WO3 (monoclinic, 298 K) was studied experimentally, and its monoclinic angle β equals 90.91 °.

Ca2Fe3O2(AsO4)3(H2O)2 (kolfanite) was studied experimentally, and its monoclinic angle β equals 96 °.

As measured, Cs2SnP2Se6 (monoclinic, 100 K) is found to have a monoclinic angle β of 98.463 °.

As measured, AlSeBr (monoclinic) is found to have a monoclinic angle β of 94 °.